Reported measurements

Q: What Seebeck coefficient has been measured for Mn (300 K)?
A: -9.8 μV/K.

Task: give the experimental result for Bi2S3 (Pnma, polycrystal, 1.1e+16 carriers per cm³, orthorhombic, undoped, n-type, printed as absolute value, 298 K).
Answer: Seebeck coefficient -550 μV/K

Task: give the experimental result for Sb (along c, 273 K).
Answer: Seebeck coefficient 21 μV/K

Task: give the experimental result for Mn (80 K).
Answer: Seebeck coefficient 6 μV/K

Q: What Seebeck coefficient has been measured for Yb0.13In0.02Co3FeSb12 (Im-3, polycrystal, 2.6e+20 carriers per cm³, filled skutterudite, p-type, carrier density from room-temperature Hall, 700 K)?
A: 140 μV/K.

Q: What Seebeck coefficient has been measured for Na0.02Sn0.98Se (polycrystal, 3.1e+19 carriers per cm³, p-type, perpendicular to pressing direction, sample density 5.62 g/cm3, 798 K)?
A: 289 μV/K.

Task: give the experimental result for In0.11Ga0.89N (film, 3e+16 carriers per cm³, n-type, in the basal plane, 300 K).
Answer: Seebeck coefficient -525 μV/K

Task: give the experimental result for BiCuSeO (1e+18 carriers per cm³, undoped, p-type, approximate, 298 K).
Answer: Seebeck coefficient 350 μV/K

Q: What Seebeck coefficient has been measured for Mo (300 K)?
A: 5.6 μV/K.

Q: What Seebeck coefficient has been measured for Cd (300 K)?
A: 2.5 μV/K.

Q: What Seebeck coefficient has been measured for VC0.76 (cubic)?
A: -5.4 μV/K.

Task: give the experimental result for Pb0.98Na0.02Te(MgTe)0.04 (1e+20 carriers per cm³, p-type, 298 K).
Answer: Seebeck coefficient 95 μV/K

Task: give the experimental result for Fe (99.95% pure, 273 K).
Answer: Seebeck coefficient 16 μV/K

Task: give the experimental result for Pd (573 K).
Answer: Seebeck coefficient -19 μV/K

Q: What Seebeck coefficient has been measured for In0.17Al0.83N (film, 5.1e+18 carriers per cm³, n-type, 300 K)?
A: -601 μV/K.

Task: give the experimental result for SnSe (4e+19 carriers per cm³, Na-doped, p-type, carrier density at 300 K, 773 K).
Answer: Seebeck coefficient 300 μV/K